Laboratory data

compound & method & diffusion prefactor D0 [cm²/s] \\
\hline
Fe (α, control samples without ultrasound, for C) & experiment & 0.055 \\
Fe (Im-3m, α, for H, 473 to 1173 K) & experiment & 0.00078 \\